Pb3(SeO4)(TeO3)2 (monoclinic, calculated from X-ray cell) | experimental | density 6.775 g/cm³
SmBa2NbO6 (Fm-3m) | experimental | density 6.666 g/cm³
CaSO4 (anhydrite, printed as specific gravity) | experimental | density 2.98 g/cm³
Ag2HgSnSe4 (orthorhombic, calculated from X-ray data) | experimental | density 6.523 g/cm³
Fe3O4 (Fd-3m, magnetite) | experimental | density 5.15 g/cm³
Pu (δ, phase stable 319-451 C) | experimental | density 15.92 g/cm³
Ho7FeI12 (R-3, X-ray density, 293 K) | experimental | density 6.323 g/cm³
Pb10Te6O20(OH)14(SO4)(H2O)5 (schieffelinite, orthorhombic, calculated from X-ray cell) | experimental | density 6.055 g/cm³
LiLuF4 (I41/a, scheelite, 300 K) | experimental | density 6.186 g/cm³
Sn (α, cubic) | experimental | density 5.85 g/cm³
Fe (polycrystal, Armco iron, commercial purity) | experimental | density 7.85 g/cm³
NbI4 | experimental | density 5.64 g/cm³
Ir (293 K) | experimental | density 22.65 g/cm³
GeSe (orthorhombic, 298 K) | experimental | density 5.6 g/cm³
Na2SO4 (thenardite) | experimental | density 2.6 g/cm³
BaBr2(H2O)2 (298 K) | experimental | density 3.7 g/cm³
Na2Ca9(SiO4)(PO4)4(SO4)F2 (hexagonal, experimental, sintered product) | experimental | density 3.1 g/cm³
SnS2 (berndtite, average specific gravity of natural samples) | experimental | density 4.5 g/cm³
Al2O3 (R-3c, corundum, theoretical (fully dense)) | experimental | density 3.99 g/cm³
Ni3Si | experimental | density 7.91 g/cm³
PbWO4 (stolzite) | experimental | density 8.34 g/cm³
(NH4)4P4O12 (Cmce, ammonium tetrametaphosphate, X-ray density) | experimental | density 1.81 g/cm³
SiO2 (coesite (monoclinic), 293 K) | experimental | density 2.92 g/cm³
CaWO4 (scheelite, specific gravity of mineral) | experimental | density 6 g/cm³
PbTe (altaite, 293 K) | experimental | density 8.164 g/cm³
TmAl | experimental | density 7.215 g/cm³
Zn2(AsO4)(OH) (Pnnm, adamite, X-ray density) | experimental | density 4.45 g/cm³
SrO2(H2O2)2 (β, monoclinic) | experimental | density 3.074 g/cm³
Ag3SbS3 (pyrargyrite) | experimental | density 5.8506 g/cm³
CuS (P63/mmc, covellite) | experimental | density 4.671 g/cm³
Mn0.6Zn0.3Fe2.1O4 | experimental | density 5.1 g/cm³
Ca(B(OH)4)2(H2O)2 (P2/c, hexahydroborite, measured specific gravity) | experimental | density 1.87 g/cm³